Values from experiment

Li3Bi (Fm-3m, DO3, for Li-Bi) by measurement -> bond length 2.91 Å
Al2SiO5 (kyanite, mean, octahedral Al3 site, for Al-O) by measurement -> bond length 1.919 Å
Be2C (antifluorite, for Be-C) by measurement -> bond length 1.88 Å
Fe40Ni40P20 (amorphous, for P-Ni) by measurement -> bond length 2.21 Å
MnK2(SO4)2(H2O)4 (manganese-leonite, Mn(2) site, to water O, for Mn-O) by measurement -> bond length 2.193 Å
CoAs3 (Im-3, skutterudite, for As-As) by measurement -> bond length 2.45 Å
Y3Fe5O12 (Ia-3d, garnet, longer of two Y-O distances, for Y-O) by measurement -> bond length 2.436 Å
CaS (for Ca-S) by measurement -> bond length 2.83 Å
Cs2Mo6Se6 (P63/m, Tl2Mo6Se6 type, shortest of the Mo-chalcogen distances, for Mo-Se) by measurement -> bond length 2.601 Å
KBaFe2(PO4)3 (P213, powder, langbeinite type, Fe(2)-O(4), for Fe-O, 4.2 K) by measurement -> bond length 2.012 Å
La0.8Ca0.2Cr0.87Co0.1Cu0.03O3 (Cr-O2 bond, for Cr-O) by measurement -> bond length 1.977 Å
NiAs2 (r, pararammelsbergite type, average of six bonds, for Ni-As, 298 K) by measurement -> bond length 2.379 Å